Laboratory data

## UPt3 (approximate, upper of two zero-field transitions)
Experimental results
superconducting temperature: 0.5 K

## YBa2Cu3O7 (film, inductive, 10% drop, post-annealed film on LaAlO3)
Experimental results
superconducting temperature: 88.5 K

## HgBa2Ca2Cu3O8 (underdoped, oxygen content 8+delta)
Experimental results
superconducting temperature: 115 K

## HgBa2Ca2Cu3O8 (Hg-1223, optimally doped)
Experimental results
superconducting temperature: 134 K

## La2CuO4.1 (Fmmm, electrochemically oxidised, oxygen excess approximately 0.1)
Experimental results
superconducting temperature: 40 K

## B2Ca0.67Pt3 (hP12)
Experimental results
superconducting temperature: 1.57 K

## (V0.961W0.039)3Ga (Pm-3n, Cr3Si type)
Experimental results
superconducting temperature: 11.5 K

## Bi1.85Pb0.15Sr2CaCu2O8.18
Experimental results
superconducting temperature: 88 K

## MgB2 (polycrystal, synthesised at 950 C for 12 h)
Experimental results
superconducting temperature: 38.6 K

## HgBa2Ca2Cu3O8 (oxygen content 8+delta)
Experimental results
superconducting temperature: 132 K

## Ta0.35Nb0.35Zr0.1Hf0.1Ti0.1 (bcc)
Experimental results
superconducting temperature: 8 K

## CeNi2Ge2
Experimental results
superconducting temperature: 0.3 K